Values from experiment

Researchers measured CdP2 (approximate) and found that its band gap is 1.93 eV.
When CuI (film, p-type, spray pyrolysis film) is measured, the band gap is 3.0 eV.
When Sn17Zn7P22Br8 (298 K) is measured, the band gap is 0.15 eV.
Researchers measured CuInS2 (I-42d, chalcopyrite, direct) and found that its band gap is 1.55 eV.
When PbO (massicot) is measured, the band gap is 2.8 eV.
Researchers measured InSe (direct) and found that its band gap is 1.26 eV.
When AgI (0 K) is measured, the band gap is 3.02 eV.
When MgO (approximate) is measured, the band gap is 7.7 eV.
When SnS (herzenbergite) is measured, the band gap is 1.01 eV.
When AlAs (indirect, X valley, 300 K) is measured, the band gap is 2.17 eV.
Researchers measured CsI (Pm-3m, CsCl structure) and found that its band gap is 6.1 eV.
Researchers measured BaTi(PO4)2 (298 K) and found that its band gap is 3.8 eV.
When Cu2O (series limit of exciton lines, low temperature, optical absorption) is measured, the band gap is 2.17 eV.
Researchers measured TlGaSe2 (monoclinic, indirect) and found that its band gap is 1.95 eV.
Researchers measured ZnSe (F-43m, zincblende, 2 K) and found that its band gap is 2.82 eV.
When In2Te3 (α (ordered, low-temperature), thermal gap from slope of log RT^3/2 against 1/T, intrinsic region, Hall coefficient vs temperature) is measured, the band gap is 1.12 eV.